composition & method & refractive index \\
\hline
CaTiO3 (greatest principal value) & experiment & 2.38 \\
Na4ClSi3Al3O12 (at 589 nm, sodalite, natural sample) & experiment & 1.4837 \\